According to lab measurements, Cs2VCl6 (for V, 300 K) has an effective paramagnetic moment of 1.8 μB.
According to lab measurements, CeAl2 (high-temperature Curie-Weiss fit, for Ce) has an effective paramagnetic moment of 2.5 μB.
According to lab measurements, NOIrF6 (room-temperature value, susceptibility almost temperature independent, for Ir, 298 K) has an effective paramagnetic moment of 1.2 μB.
According to lab measurements, NdRhPb (P-62m, ZrNiAl type, for Nd, along a) has an effective paramagnetic moment of 3.8 μB.
In the laboratory, La0.99Gd0.01 (for Gd) shows an effective paramagnetic moment of 8.5 μB.
In the laboratory, NdRh4B4 (P42/nmc, CeCo4B4 type, fit 20-300 K, sample with about 15% of Nd in NdRh6B4 impurity, for Nd) shows an effective paramagnetic moment of 3.6 μB.
In the laboratory, Mn2As (P4/nmm, tetragonal, for Mn) shows an effective paramagnetic moment of 2.6 μB.
In the laboratory, MoCl4 (β, approximate value, for Mo) shows an effective paramagnetic moment of 2.4 μB.